Values from experiment

GaV3 (highest measured value) | measured | superconducting temperature 14.6 K
La1.92Sr0.08CuO4 (approximate) | measured | superconducting temperature 21 K
Mo6Se7.97S0.03 (polycrystal) | measured | superconducting temperature 6.23 K
Ti (P63/mmc, A3) | measured | superconducting temperature 0.39 K
Nb0.4Ti0.6 | measured | superconducting temperature 9.5 K
K3Hg2C60 (cubic) | measured | superconducting temperature 2.8 K
ScRe2 (Laves) | measured | superconducting temperature 4.2 K
ThIrSi (tetragonal) | measured | superconducting temperature 6.5 K
GaSb (A5, high-pressure phase, 120 kbar, 77 K, annealed) | measured | superconducting temperature 4.24 K
TmBaSrCu3O7 (Pmmm, approximate maximum value, multiphase sample) | measured | superconducting temperature 88 K
CW2 (fcc cubic) | measured | superconducting temperature 5.2 K
Nd1.85Ce0.15CuO4 (film, zero resistivity, vacuum-reduced, slightly oxygen deficient) | measured | superconducting temperature 22 K
Mo48Ru32P20 (amorphous, liquid-quenched) | measured | superconducting temperature 6.18 K
MgB2 (P6/mmm, isotopically pure boron-10, 2% onset criterion) | measured | superconducting temperature 40.2 K
Nb3Ge (film, A15, sputtered) | measured | superconducting temperature 23 K
Al (film, evaporated onto cold substrate, highly disordered) | measured | superconducting temperature 4.2 K
HgBa2Ca2Cu3O8 (ceramic, Hg-1223, nominal composition, contains 1212 and impurity phases) | measured | superconducting temperature 118 K
YBa2Cu3O7 (orthorhombic 123, oxygen deficiency 0.05-0.2) | measured | superconducting temperature 90 K
Bi2Sr2CaCu2O8 (Bi2212, approximate) | measured | superconducting temperature 80 K
FeSe (monolayer, single layer on SrTiO3 substrate, electron-doped by charge transfer) | measured | superconducting temperature 65 K
K3C60 (powder, onset, nominal composition, C60 grown from CS2) | measured | superconducting temperature 18.5 K
BiNb3 (Pm-3n, A15, high pressure and temperature phase) | measured | superconducting temperature 3.05 K
Sc11.055Cr22.445Nb33.5Hf11Zr11Ti11 (Im-3m, bcc, arc-melted, nominal composition) | measured | superconducting temperature 5.6 K
La (one of two values listed) | measured | superconducting temperature 4.9 K
ErRh1.1Sn3.6 (reentrant superconductor) | measured | superconducting temperature 1.36 K
YBa2Cu3O7 (optimal hole doping, slightly oxygen deficient (O7-x)) | measured | superconducting temperature 92 K
Cr3Ru (Pm-3n, A15) | measured | superconducting temperature 2.15 K
NdO0.6F0.4BiS2 (P4/nmm, polycrystal, approximate, 10% of ZFC diamagnetic signal at 2 K, prepared at 700 C, nominal composition) | measured | superconducting temperature 4.5 K
YBa2Cu3O6.59 (powder) | measured | superconducting temperature 47 K
TaSe2 (P63/mmc, 2H, before ion bombardment) | measured | superconducting temperature 0.15 K
Tl2Ba2Ca2Cu3O10 (zero resistivity) | measured | superconducting temperature 122 K
TlBa2Ca2Cu3O9 (P4/mmm, film, Tl-1223, onset, approximate) | measured | superconducting temperature 115 K